Experimental results

When Be (1s, relative to Fermi level, for Be) is measured, the core-level binding energy is 111.4 eV.
Researchers measured Na2HAsO4 (3d, for As) and found that its core-level binding energy is 45.5 eV.